Measured properties

[measured] SnS (marked uncertain, 298 K): standard entropy = 77 J/(mol K)
[measured] V2O3 (298.15 K): standard entropy = 98 J/(mol K)
[measured] UO3 (298 K): standard entropy = 99 J/(mol K)
[measured] SrSO4 (Pnma, celestite, 298.15 K): standard entropy = 122 J/(mol K)
[measured] Fe2O3 (R-3c, hematite, 298 K): standard entropy = 87 J/(mol K)
[measured] K2CrO4 (Pnma, orthorhombic, 298.15 K): standard entropy = 200 J/(mol K)
[measured] Si (298 K): standard entropy = 19 J/(mol K)
[measured] CaMoO4 (powellite, 298 K): standard entropy = 123 J/(mol K)